Values from experiment

compound & method & defect level below the conduction band [meV] \\
\hline
SiC (F-43m, 3C, donor, for N) & experiment & 48 \\
SiC (F-43m, 3C, donor, level D1, for N) & experiment & 54 \\
SiC (P63mc, 4H, donor, cubic site, for As) & experiment & 127 \\
SiC (P63mc, 4H, donor, hexagonal C site, for N) & experiment & 61.4 \\
GaN (shallow donor, activation energy, approximate, for Si) & experiment & 20 \\
CdS (donor, Cd site, for Ga) & experiment & 33.1 \\
GaAs (donor, III site, for C) & experiment & 5.913 \\
SnO2 (donor, singly ionized state, for O vacancy) & experiment & 30 \\
GaP (F-43m, zincblende, donor, P site, for O) & experiment & 895.5 \\
Si (donor, Nd 7.4e15 cm-3, for Sb) & experiment & 42.59 \\
Ga2O3 (β, donor, ionisation energy from fit to carrier density and mobility, approximate, for Ge) & experiment & 30 \\
AlN (deep donor, Si on Al site, for Si) & experiment & 250 \\
SiC (P63mc, 6H, donor, cubic-like site, for N) & experiment & 125 \\
Si (donor, neutral, substitutional, 1s(A1) ground state, for P, 10 K) & experiment & 45.58 \\
Pb0.8Sn0.2Te (deep donor, about 1 at.% V, for V) & experiment & 32 \\
Ge (donor, ground state, for P) & experiment & 12.76 \\